Table 4. Band-gap energy of some solids
Material	Eg (eV)
potassium dithioferrate (KFeS2)	0.35
FePS	0.25